Ce (to c (cubic close-packed), volume collapse) by measurement -> transition pressure 0.76 GPa
MnO (powder, distorted B1, to intermediate phase of unidentified structure, on compression, no pressure medium, 298 K) by measurement -> transition pressure 90 GPa
NH4Br (solid, 465 K) by measurement -> transition pressure 0.06 GPa
CaSiO3 (walstromite, disproportionation to Ca2SiO4 + CaSi2O5, approximate) by measurement -> transition pressure 9 GPa
Ca0.988Mg0.918Fe0.078Mn0.016(CO3)2 (dolomite, to dolomite-II (calcite-III structure), approximate, natural sample, 300 K) by measurement -> transition pressure 17 GPa
AgI (II, to rock-salt modification III, 298 K) by measurement -> transition pressure 0.2942 GPa
HgSe (distorted zincblende, to cinnabar, alternative sequence, 298 K) by measurement -> transition pressure 2.4 GPa
Mg0.10Fe0.90O (Fm-3m, B1, to rhombohedral phase, non-hydrostatic compression, 298 K) by measurement -> transition pressure 16 GPa